As measured, NbC0.35N0.65 is found to have a superconducting temperature of 17.8 K.
LaO0.5F0.5BiS2 (P4/nmm, onset, sample prepared by high-pressure route) was studied experimentally, and its superconducting temperature equals 10.6 K.
As measured, Ir (approximate value) is found to have a superconducting temperature of 0.1 K.
AlTh2 (I4/mcm, C16 (Al2Cu type)) was studied experimentally, and its superconducting temperature equals 0.1 K.
YBa2Cu3O7 (unirradiated) was studied experimentally, and its superconducting temperature equals 89.8 K.
As measured, CaFe2As1.9P0.1 (I4/mmm, ThCr2Si2 type) is found to have a superconducting temperature of 15 K.
Ti0.8Mo0.2 (Im-3m, bcc (β)) was studied experimentally, and its superconducting temperature equals 4 K.
As measured, Tl (film, thin film) is found to have a superconducting temperature of 2.64 K.
As measured, ErBa2Cu3O7 (approximate) is found to have a superconducting temperature of 92 K.
Mo6Se7Cl (Chevrel phase) was studied experimentally, and its superconducting temperature equals 7 K.
PbBaYSrCu3O8 was studied experimentally, and its superconducting temperature equals 50 K.
As measured, CW2 (fcc) is found to have a superconducting temperature of 5.2 K.
As measured, SrTiO3 (1e+20 carriers per cm³, perovskite, n-type, Nb-doped or oxygen-deficient, approximate maximum over doping) is found to have a superconducting temperature of 0.4 K.
Th0.25Y0.75 was studied experimentally, and its superconducting temperature equals 1.8 K.
DyFeAsO0.83H0.17 (P4/nmm, ZrCuSiAs type) was studied experimentally, and its superconducting temperature equals 52 K.
Ta2B was studied experimentally, and its superconducting temperature equals 5.4 K.
As measured, LaO0.9F0.1FeAs is found to have a superconducting temperature of 28 K.
As measured, Nb3Au0.7Pt0.3 (Pm-3n, A15, annealed 2 weeks at 750 °C, slow cooled) is found to have a superconducting temperature of 12.9 K.
La1.90Ca0.10CuO4 (T, approximate onset of shielding at 10 Oe) was studied experimentally, and its superconducting temperature equals 15 K.
SrTiO3 (n-type doped) was studied experimentally, and its superconducting temperature equals 0.38 K.
YBa2Cu3O6.87 was studied experimentally, and its superconducting temperature equals 80 K.
CaC6 (first stage) was studied experimentally, and its superconducting temperature equals 11.3 K.
As measured, Ru (P63/mmc, hcp) is found to have a superconducting temperature of 0.48 K.
YBa2Cu3O6.95 was studied experimentally, and its superconducting temperature equals 93.4 K.